- ZrO2 (ceramic, sample density 5.70 g/cm3): transverse speed of sound (lab-measured) 3660 m/s
- TiO2 (P42/mnm, rutile, polarized [001]; from elastic constants, along [100]): transverse speed of sound (lab-measured) 5420 m/s
- Zn4Si2O7(OH)2(H2O) (hemimorphite, single observed shear mode, near a-b plane; along = direction cosines, along [0.029,-0.999,0.034], 298 K): transverse speed of sound (lab-measured) 2710 m/s
- CaCO3 (R-3c, calcite, average over directions): transverse speed of sound (lab-measured) 3400 m/s
- Mg (polycrystal): transverse speed of sound (lab-measured) 3160 m/s
- Nb: transverse speed of sound (lab-measured) 2090 m/s
- TmFeO3 (from domain-wall velocity plateau): transverse speed of sound (lab-measured) 3450 m/s
- Bi6Cu2Se3.2Br0.8O6 (polycrystal): transverse speed of sound (lab-measured) 1630 m/s
- Zn4Si2O7(OH)2(H2O) (hemimorphite, single observed shear mode, near a-b plane; along = direction cosines, along [-0.294,0.956,-0.005], 298 K): transverse speed of sound (lab-measured) 2620 m/s
- Ti (hexagonal, polarised parallel to c, in the basal plane): transverse speed of sound (lab-measured) 3220 m/s